Values from experiment

GaP (cubic, 300 K) by measurement -> band gap 2.24 eV
CdGa2Se4 (I-4, indirect, optical absorption) by measurement -> band gap 2.27 eV
BaSi2 (film, epitaxial on Si(111), approximate) by measurement -> band gap 1.3 eV
SiC (2H, low temperature) by measurement -> band gap 3.33 eV
RbI (from Wannier series limit, n=1 and 2 lines, optical exciton series) by measurement -> band gap 6.24 eV
Si (indirect, extrapolated to 0 K, 0 K) by measurement -> band gap 1.17 eV
Cs3Bi2I6Cl3 by measurement -> band gap 2.07 eV
NaInO2 (layered structure) by measurement -> band gap 3.9 eV
PbBi4Te7 by measurement -> band gap 0.2 eV
CsPbBi3Se6 (β, hexagonal) by measurement -> band gap 0.71 eV
Sr2MnGe2OS6 (tetragonal) by measurement -> band gap 3.2 eV
GaAs (low temperature, high purity, approximate position of band-to-band emission, photoluminescence) by measurement -> band gap 1.52 eV
CdS (Pt-loaded photocatalyst) by measurement -> band gap 2.3 eV
SiC (R3m, 21R, 4.2 K) by measurement -> band gap 2.85 eV
AlAs (F-43m, sphalerite, conduction minimum at X) by measurement -> band gap 2.16 eV
InP (F-43m, zincblende, direct, 0 K) by measurement -> band gap 1.42 eV
Cu2Se (possibly direct) by measurement -> band gap 1.2 eV
SiO2 (amorphous, film, gate dielectric) by measurement -> band gap 9.1 eV
GaAs (F-43m, zincblende, direct, 298 K) by measurement -> band gap 1.43 eV
ZnSe (298 K) by measurement -> band gap 2.71 eV
In0.51Ga0.49P (approximate value) by measurement -> band gap 1.8 eV
Sb2Se3 (orthorhombic) by measurement -> band gap 1.0 eV
WO3 (approximate value) by measurement -> band gap 2.8 eV
CaTaO2N (perovskite) by measurement -> band gap 2.4 eV